Experimental results

Na0.92Ca0.08Al1.08Si2.92O8 (albite, dynamic, natural mineral, 8% anorthite) was studied experimentally, and its Young's modulus equals 75.1 GPa.
CrN (film) was studied experimentally, and its Young's modulus equals 272 GPa.
Al2O3 (ceramic, 96% alumina ceramic) was studied experimentally, and its Young's modulus equals 314 GPa.
As measured, Ca5(PO4)3(OH) (hydroxyapatite) is found to have a Young's modulus of 101 GPa.
As measured, Al2O3 (ceramic, sintered, about 5% porosity) is found to have a Young's modulus of 365.5 GPa.
LaB6 (Pm-3m, CaB6 type) was studied experimentally, and its Young's modulus equals 479 GPa.
As measured, AlN (ceramic, typical commercial ceramic) is found to have a Young's modulus of 331 GPa.
As measured, Si (AFM probe indenter material) is found to have a Young's modulus of 150 GPa.